Experiments find that CdSe (for Ag, 295 to 673 K) has an activation energy of diffusion of 0.53 eV.
Experiments find that Mg (for Mg) has an activation energy of diffusion of 1.39 eV.
Experiment gives CdTe (Te saturation, for In, 773 to 1073 K) an activation energy of diffusion of 1.13 eV.
Experiment gives InP (for Cd, 923 to 1173 K) an activation energy of diffusion of 1.9 eV.
Experiment gives MgO (for O, 1273 to 1923 K) an activation energy of diffusion of 3.24 eV.
Experiments find that HPF6(H2O)6 (Im-3m, clathrate structure VII, long-range proton diffusion, approximate value, ideal hydration number, for H, 230 to 298 K) has an activation energy of diffusion of 0.19 eV.
Experiment gives InP (interstitial, for Ag) an activation energy of diffusion of 0.59 eV.
Experiment gives GaAs (for Si) an activation energy of diffusion of 2.45 eV.
Experiments find that NaCl (doped with 27 ppm SrCl2, for Na, 739 to 843 K) has an activation energy of diffusion of 0.72 eV.
Experiment gives Ge (for Ge, 808 to 1177 K) an activation energy of diffusion of 3.09 eV.
Experiments find that GaAs (diffusion from gallium sulfide source, for S) has an activation energy of diffusion of 2.95 eV.
Experiments find that Fe (bcc, for C) has an activation energy of diffusion of 0.83 eV.
Experiments find that SiO2 (amorphous, film, PECVD oxide, Cu ions, for Cu) has an activation energy of diffusion of 1.18 eV.
Experiments find that Fe (fcc, for Ni) has an activation energy of diffusion of 2.9054 eV.
Experiments find that Se (for Se, in the basal plane, 415 to 488 K) has an activation energy of diffusion of 1.4 eV.
Experiments find that Nb (for H, 273 to 873 K) has an activation energy of diffusion of 0.11 eV.
Experiment gives Na (polycrystal, bcc, for Na) an activation energy of diffusion of 0.44015 eV.
Experiment gives SnZn2O4 (for Sn) an activation energy of diffusion of 4.7 eV.
Experiments find that Fe (for Fe) has an activation energy of diffusion of 2.89 eV.
Experiments find that GaSb (residual activity, for Sb, 933 to 973 K) has an activation energy of diffusion of 3.45 eV.
Experiments find that KCl (intrinsic range, single-vacancy part (vacancy-pair contribution subtracted), for Cl) has an activation energy of diffusion of 2.1 eV.
Experiment gives NiS (for S, in the basal plane, 1073 to 1153 K) an activation energy of diffusion of 3.8 eV.
Experiments find that Si (amorphous, film, B-implanted, 1e20 B/cm3, for H, 653 to 913 K) has an activation energy of diffusion of 1.58 eV.
Experiments find that Ni (for T, 670 to 1270 K) has an activation energy of diffusion of 0.395 eV.